As measured, GdBa2Cu3O6.65 (slowly cooled from 800 C) is found to have a superconducting temperature of 52 K.
As measured, Bi2.14Sr1.77Ca0.92Cu2O8 is found to have a superconducting temperature of 93 K.
As measured, VN (approximate) is found to have a superconducting temperature of 8 K.
Nb0.947W0.053 (alloy with 10 wt.% W) was studied experimentally, and its superconducting temperature equals 6.7 K.
Nd1.86Ce0.14CuO4 was studied experimentally, and its superconducting temperature equals 25 K.
As measured, La1.85Sr0.15CuO4 (ceramic, tetragonal) is found to have a superconducting temperature of 39.3 K.
Cr3Rh (Pm-3n, A15) was studied experimentally, and its superconducting temperature equals 0.07 K.
As measured, GdMo6Se8 (Chevrel phase) is found to have a superconducting temperature of 5.5 K.
Mo3Si (amorphous, amorphous or highly disordered) was studied experimentally, and its superconducting temperature equals 7.5 K.
YBa2Cu3O6.556 (ceramic) was studied experimentally, and its superconducting temperature equals 59.4 K.
As measured, YBa2Cu2.7Ni0.3O6.88 (orthorhombic 1-2-3, zero resistance) is found to have a superconducting temperature of 65 K.
YBa2Cu3O7 (film, orthorhombic perovskite, zero resistance, mixed a- and c-axis oriented film on SrTiO3) was studied experimentally, and its superconducting temperature equals 90 K.